MgFe2O4 (Fd-3m, spinel, 293 K) | measured | saturation magnetisation 0.151 T